Experimental results

BaBi4Ti4O15 by measurement -> ferroelectric Curie temperature 663 K
Sn2P2Se6 (first-order lock-in transition from incommensurate phase) by measurement -> ferroelectric Curie temperature 193 K
Pb0.992Ge0.008Te (n-type, approximate, cubic-rhombohedral transition) by measurement -> ferroelectric Curie temperature 31 K
Eu0.75Y0.25MnO3 by measurement -> ferroelectric Curie temperature 30 K